Laboratory data

## VN (Fm-3m, NaCl type)
Measured results
resistivity: 60 μΩ cm

## Sn (I41/amd, β (white tin), tetragonal, 293 K)
Measured results
resistivity: 12 μΩ cm

## LiSn (electrical conductivity, 523 K)
Measured results
resistivity: 43 μΩ cm

## Mg (P63/mmc, polycrystal, hcp, 589 K)
Measured results
resistivity: 9.3 μΩ cm

## Rb (bcc, 77 K)
Measured results
resistivity: 2.2 μΩ cm

## Sm (298 K)
Measured results
resistivity: 88 μΩ cm

## Yb (Fm-3m, fcc, 295 K)
Measured results
resistivity: 26 μΩ cm

## Ni (approximate value, 293 K)
Measured results
resistivity: 7 μΩ cm

## HfB2 (293 K)
Measured results
resistivity: 8.8 μΩ cm

## W2B5 (W2B5 type)
Measured results
resistivity: 21 μΩ cm

## Pb (fcc, conductivity, 273 K)
Measured results
resistivity: 20 μΩ cm

## Ni45Fe55 (film)
Measured results
resistivity: 48 μΩ cm

## TiSi2 (film)
Measured results
resistivity: 25 μΩ cm

## Ga (along b, 293 K)
Measured results
resistivity: 8.2 μΩ cm

## Ta0.800W0.200 (300 K)
Measured results
resistivity: 20 μΩ cm

## Pb2Ru2O6.5 (ceramic, pyrochlore, sintered sample, 298 K)
Measured results
resistivity: 270 μΩ cm